composition & method & density [g/cm³] \\
\hline
C (graphite, annealed pyrolytic graphite, highly oriented) & experiment & 2.2 \\
BeCl2 (α' (metastable, orthorhombic body-centred, SiS2 type)) & experiment & 1.9 \\
Zn4Be3(SiO4)3S (P-43n, genthelvite, calculated from cell data) & experiment & 3.7 \\
AlN (ceramic) & experiment & 3.2 \\
MgAl2O4 (Fd-3m, spinel) & experiment & 3.6 \\
PbTe (200 K) & experiment & 8.3 \\
Pr2O3 (293 K) & experiment & 7.1 \\
Ta (Im-3m, bcc, 293 K) & experiment & 17 \\
GaSeBr & experiment & 4 \\
N2 (cubic) & experiment & 1 \\
SiO2 (low tridymite, monoclinic, 293 K) & experiment & 2.3 \\
La (hexagonal, 293 K) & experiment & 6.1 \\
Sb (rhombohedral) & experiment & 6.7 \\
UO3(H2O)2 (metaschoepite) & experiment & 5 \\
SiO2 (P43212, keatite) & experiment & 2.5 \\
CuFe2S3 (cubanite, 293 K) & experiment & 4 \\
Sb2O3 (Pccn, valentinite) & experiment & 5.7 \\
Ag4SeS (P212121, aguilarite) & experiment & 7.6 \\
RbO2 (tetragonal) & experiment & 3.1 \\
BeLiP (P4/nmm, anti-PbFCl type) & experiment & 2 \\
NbN (fcc, from lattice parameter) & experiment & 8.4 \\
SiC (particulate reinforcement) & experiment & 3.2 \\
CuO (C2/c, tenorite) & experiment & 6.5 \\
Pu2Ni17 (P63/mmc, Th2Ni17 type) & experiment & 10 \\
ZnCO3 (smithsonite, printed as specific gravity) & experiment & 4.4 \\
NiTe2 (P-3m1, melonite) & experiment & 7.7 \\
CaF2 (195 K) & experiment & 3.2 \\
Y2O3 (monoclinic, theoretical (X-ray) density) & experiment & 5.4 \\
Cu50Zr50 (amorphous) & experiment & 7.4 \\
NiAs (P63/mmc, niccolite) & experiment & 7.8 \\
(NH4)2Cr2O7 (288 to 298 K) & experiment & 2.1 \\
Rb0.61Mn(Fe(CN)6)0.87(H2O)1.7 (Fm-3m, cubic, 93.1 K) & experiment & 1.8 \\